Table 8. Forbidden gap of some solids
Material	E_g (eV)
Ba₄Ga₄SnSe₁₂	2.16
LaBe₁₃	0
BeAl₂O₄	9.0
BeO	10.6